compound, source, standard entropy [J/(mol K)]
"NiTe1.5 (relative to 0 K, zero-point entropy excluded, 298.15 K)", measured, 100.4
"Ce2C3 (cubic, 298 K)", measured, 173.6
TiC (298 K), measured, 24.2
"Al(OH)3 (gibbsite, 298 K)", measured, 68.5
"Fe0.947O (wüstite, 298 K)", measured, 57.49
"Nb (Im-3m, bcc, 298.15 K)", measured, 36.4
"MnCO3 (powder, precipitated solid, 298 K)", measured, 113
"TiO2 (rutile, 298 K)", measured, 50.6
AgBr (298.15 K), measured, 107.1
"Zr (P63/mmc, hcp, 298 K)", measured, 38.9
"Pt (Fm-3m, fcc (A1), 298 K)", measured, 41.87
NiSO4 (298 K), measured, 92
"MgAl2O4 (spinel, 298.15 K)", measured, 79.1
"Se (black, 298 K)", measured, 42
MgBr2(H2O)6 (monoclinic), measured, 397
"TiO2 (P42/mnm, rutile, 298.15 K)", measured, 50.292